[measured] Rh (1000 K): linear thermal expansion coefficient = 11.9 10⁻⁶/K
[measured] WC (293 to 673 K): linear thermal expansion coefficient = 5.6 10⁻⁶/K
[measured] GdB6 (Pm-3m, CaB6 type): linear thermal expansion coefficient = 8.7 10⁻⁶/K
[measured] SiC (6H): linear thermal expansion coefficient = 3.3 10⁻⁶/K
[measured] Fe (austenite, austenite, same value given for 0 to 1.4% C, mean coefficient): linear thermal expansion coefficient = 23 10⁻⁶/K
[measured] Al2SiO5 (sillimanite): linear thermal expansion coefficient = 6.59 10⁻⁶/K
[measured] SiO2 (amorphous, film, evaporated film, annealed at 400 C, not fully dense, 298 to 673 K): linear thermal expansion coefficient = 1.4 10⁻⁶/K
[measured] NH4H2AsO4 (mean from transition temperature to 25 C, along a, 216 to 298 K): linear thermal expansion coefficient = 25.1 10⁻⁶/K
[measured] Zr (compact ductile metal, 1323 K): linear thermal expansion coefficient = 8 10⁻⁶/K
[measured] GaP (zincblende, 300 K): linear thermal expansion coefficient = 5.3 10⁻⁶/K
[measured] AlN (300 K): linear thermal expansion coefficient = 2.58 10⁻⁶/K
[measured] NdS (300 to 1350 K): linear thermal expansion coefficient = 15.35 10⁻⁶/K
[measured] Al6Si2O13 (mullite, along b, 573 to 1273 K): linear thermal expansion coefficient = 7 10⁻⁶/K
[measured] La0.7Ca0.3Cr0.5Ti0.5O3 (ceramic): linear thermal expansion coefficient = 10.1 10⁻⁶/K
[measured] Al2O3 (ceramic, 99.5% alumina, 298 to 1073 K): linear thermal expansion coefficient = 8 10⁻⁶/K
[measured] CrSi2 (hexagonal): linear thermal expansion coefficient = 13 10⁻⁶/K
[measured] Gd (average over axes, 1000 K): linear thermal expansion coefficient = 11.7 10⁻⁶/K
[measured] NaAlSi3O8 (albite, along a): linear thermal expansion coefficient = 9.6 10⁻⁶/K
[measured] CaMnO3 (powder, orthorhombic perovskite, in air, along a, 298 to 973 K): linear thermal expansion coefficient = 9 10⁻⁶/K
[measured] TiB2 (298 to 1273 K): linear thermal expansion coefficient = 7.4 10⁻⁶/K
[measured] Cu0.332Ni0.668 (well-annealed, provisional evaluated values, 293 K): linear thermal expansion coefficient = 13.9 10⁻⁶/K
[measured] BaSO4 (barite, along b, 298 to 1158 K): linear thermal expansion coefficient = 25.5 10⁻⁶/K
[measured] La0.8Sr0.2FeO3 (373 to 1273 K): linear thermal expansion coefficient = 12.9 10⁻⁶/K
[measured] ZrMn(MoO4)3 (Pnma, ceramic, orthorhombic, bulk, 373 to 773 K): linear thermal expansion coefficient = -4.7 10⁻⁶/K
[measured] Pu (α, along b, 294 to 377 K): linear thermal expansion coefficient = 73 10⁻⁶/K
[measured] Ca (α, 293 to 373 K): linear thermal expansion coefficient = 25.2 10⁻⁶/K
[measured] CaWO4 (I41/a, scheelite, along c, 293 to 793 K): linear thermal expansion coefficient = 19.2 10⁻⁶/K
[measured] Rh (film, electrodeposited): linear thermal expansion coefficient = 8.3 10⁻⁶/K
[measured] SiC (mean over 0-1000, printed as K but probably C): linear thermal expansion coefficient = 4.8 10⁻⁶/K
[measured] Al (mean over range, 273 to 373 K): linear thermal expansion coefficient = 23.8 10⁻⁶/K
[measured] Mn3Zn0.6Ge0.4N (Pm-3m, ceramic, antiperovskite, mean over 105 K wide negative expansion range, 54 nm crystallites): linear thermal expansion coefficient = -13.5 10⁻⁶/K
[measured] In (face-centred tetragonal, 293 K): linear thermal expansion coefficient = 32.4 10⁻⁶/K